{"formula": "SnO2 (film, direct, reactively evaporated film)", "source": "lab-measured", "optical gap [eV]": 4.1}
{"formula": "Se (amorphous, black amorphous)", "source": "lab-measured", "optical gap [eV]": 1.65}
{"formula": "Zn0.95Ni0.05O (film, nominal 5% Ni doping, Tauc plot)", "source": "lab-measured", "optical gap [eV]": 3.23}
{"formula": "ZnS (film, cubic, chemical bath deposited at pH 10.31)", "source": "lab-measured", "optical gap [eV]": 3.88}
{"formula": "GeSe (indirect, E parallel to a, along a, 300 K)", "source": "lab-measured", "optical gap [eV]": 1.07}
{"formula": "As37.6Se62.4 (amorphous, photon energy where absorption coefficient is about 8 cm-1, optical transmission, 298 K)", "source": "lab-measured", "optical gap [eV]": 1.52}
{"formula": "BiSeI (E parallel to c, along c)", "source": "lab-measured", "optical gap [eV]": 1.3}
{"formula": "TiO2 (I41/amd, film, anatase, sputtered at 0.95 mTorr O2, annealed in air, 84% packing density)", "source": "lab-measured", "optical gap [eV]": 3.29}
{"formula": "TiO2 (film, N-doped, 1.6 at% N, ALD-grown)", "source": "lab-measured", "optical gap [eV]": 2.25}
{"formula": "ZnGeN2 (powder, approximate, from absorption edge, diffuse reflectance)", "source": "lab-measured", "optical gap [eV]": 3.3}
{"formula": "Zn0.98Ni0.02O (film, nominal 2% Ni doping, Tauc plot)", "source": "lab-measured", "optical gap [eV]": 3.26}
{"formula": "LiInSe2 (as-grown, optical transmission, 300 K)", "source": "lab-measured", "optical gap [eV]": 2.86}
{"formula": "IrAs2 (powder, arsenopyrite, approximate, diffuse reflectance, 298 K)", "source": "lab-measured", "optical gap [eV]": 1.0}
{"formula": "Ag2In2SiS6 (150 K)", "source": "lab-measured", "optical gap [eV]": 2.09}
{"formula": "Fe2O3 (powder, α, UV-vis diffuse reflectance)", "source": "lab-measured", "optical gap [eV]": 2.01}
{"formula": "CuIn0.71Al0.29Se2 (film, absorber layer in photovoltaic device)", "source": "lab-measured", "optical gap [eV]": 1.36}
{"formula": "Zn0.86Co0.14O (film, wurtzite, direct, film on glass deposited at 450 °C, optical transmittance fit)", "source": "lab-measured", "optical gap [eV]": 2.99}
{"formula": "TiO2 (film, undoped, cathodic arc deposited)", "source": "lab-measured", "optical gap [eV]": 3.3}
{"formula": "Ag2In2SiS6 (100 K)", "source": "lab-measured", "optical gap [eV]": 2.11}
{"formula": "ZnO (film, hexagonal, nanostructured film by spray pyrolysis)", "source": "lab-measured", "optical gap [eV]": 3.26}
{"formula": "HfO2 (amorphous, film, ion-beam sputtered, as deposited, 925 nm thick, transmittance and reflectance fit)", "source": "lab-measured", "optical gap [eV]": 5.07}
{"formula": "Zr0.8Y0.2O1.9 (film, direct allowed transition fit; aerosol-assisted CVD film, Tauc plot)", "source": "lab-measured", "optical gap [eV]": 6.0}
{"formula": "LaF3 (host band transition energy)", "source": "lab-measured", "optical gap [eV]": 10.51}
{"formula": "As2Se3 (amorphous, glass, approximate)", "source": "lab-measured", "optical gap [eV]": 1.9}
{"formula": "NiO (film, approximate, thin film)", "source": "lab-measured", "optical gap [eV]": 3.25}
{"formula": "ZnO (P63mc, film, wurtzite, direct, film on glass, transmittance spectrum fit, 298 K)", "source": "lab-measured", "optical gap [eV]": 3.26}
{"formula": "CuInS2 (film, chalcopyrite, direct, p-type, electrodeposited, trace In2O3, photocurrent action spectrum)", "source": "lab-measured", "optical gap [eV]": 1.52}
{"formula": "Bi2MoO6 (powder, γ, direct-gap Kubelka-Munk plot, 16 nm crystallites, diffuse reflectance)", "source": "lab-measured", "optical gap [eV]": 2.84}
{"formula": "Nd0.9Pr0.1CrO3 (Pnma, polycrystal, orthorhombic perovskite, direct Tauc fit, diffuse reflectance Tauc plot)", "source": "lab-measured", "optical gap [eV]": 3.24}
{"formula": "TiO2 (P42/mnm, powder, rutile, measured on mixed anatase-rutile powder, Tauc plot)", "source": "lab-measured", "optical gap [eV]": 3.0}
{"formula": "ZnO (film, ALD film, optical measurement)", "source": "lab-measured", "optical gap [eV]": 3.28}
{"formula": "ZnO (film, doped with 9 at.% Al (nominal), annealed at 400 C, UV absorption spectra)", "source": "lab-measured", "optical gap [eV]": 3.08}